Task: give the experimental result for WS2 (monolayer, direct, 298 K).
Answer: optical gap 2.14 eV

Task: give the experimental result for ZnO (before n-type doping).
Answer: optical gap 3.2 eV

Task: give the experimental result for P (film, black phosphorus (phosphorene), 5 layers thick, photoluminescence peak, photoluminescence).
Answer: optical gap 0.8 eV

Task: give the experimental result for K2Fe4O7 (powder, hexagonal, from absorption edge at about 858 nm, UV-visible diffuse reflectance).
Answer: optical gap 1.44 eV

Q: What optical gap has been measured for BaTaO2N (powder, perovskite-type, diffuse reflectance)?
A: 2.0 eV.

Task: give the experimental result for SrTiO3 (powder, direct, UV-Vis DRS Tauc plot).
Answer: optical gap 3.27 eV

Q: What optical gap has been measured for Bi2Se3 (corrected for free-carrier effects, optical transmission, in the basal plane, 300 K)?
A: 0.17 eV.

Q: What optical gap has been measured for As2S2Se (amorphous, photon energy where absorption coefficient is about 8 cm-1, optical transmission, 298 K)?
A: 1.79 eV.

Q: What optical gap has been measured for ZnO (P63mc, film, wurtzite, Al-doped, sputtered from 3 wt% Al2O3 target at 25 C, optical transmittance)?
A: 3.25 eV.

Task: give the experimental result for In2O3 (film, 2.3e+20 carriers per cm³, Sn-doped, Sn/In 0.023).
Answer: optical gap 3.46 eV

Task: give the experimental result for In2O3 (film, approximate, polycrystalline film).
Answer: optical gap 3.6 eV

Task: give the experimental result for GaAs (amorphous, film, flash evaporated, as deposited at 100-300 K, reflectance and transmission, 298 K).
Answer: optical gap 1.0 eV